Reported measurements

Si (Fd-3m, diamond, effective average) by measurement -> hole mass 0.59 m_e
AlSb (density-of-states) by measurement -> hole mass 0.4 m_e
GaAs (density-of-states) by measurement -> hole mass 0.43 m_e
InSb (along [100], heavy holes, 20 K) by measurement -> hole mass 0.32 m_e
Sn (α, from low-temperature measurements) by measurement -> hole mass 0.195 m_e
InP by measurement -> hole mass 0.64 m_e
GaSb (F-43m, zincblende, heavy holes) by measurement -> hole mass 0.34 m_e
Si (light holes, 300 K) by measurement -> hole mass 0.17 m_e
CuGaSe2 by measurement -> hole mass 1.2 m_e
P (black phosphorus, photon energy 10.4 meV, along b) by measurement -> hole mass 0.304 m_e
GaN (P63mc, wurtzite, C valence band, in the basal plane) by measurement -> hole mass 0.6769 m_e
PbSe (single valley, L-point maximum, longitudinal, 298 K) by measurement -> hole mass 0.095 m_e
ZnO by measurement -> hole mass 0.59 m_e
ZnGeAs2 (I-42d, chalcopyrite) by measurement -> hole mass 0.4 m_e
HgTe by measurement -> hole mass 0.37 m_e
HgSe (F-43m, zincblende, along [100], heavy holes) by measurement -> hole mass 0.78 m_e
InSb (parallel to [111], heavy holes, 20 K) by measurement -> hole mass 0.44 m_e
GaN (P63mc, wurtzite, single value) by measurement -> hole mass 0.54 m_e
CdTe (F-43m, zincblende) by measurement -> hole mass 0.66 m_e
Cu2O (green series valence band, from exciton reduced mass, heavy holes, 4.2 K) by measurement -> hole mass 1.4 m_e
SnSe (orthorhombic, distorted NaCl) by measurement -> hole mass 0.15 m_e
GeTe (α, heavy holes) by measurement -> hole mass 5 m_e
PbSe (band curvature mass, one valley, longitudinal, 298 K) by measurement -> hole mass 0.095 m_e
Si (band curvature mass, light holes, 298 K) by measurement -> hole mass 0.16 m_e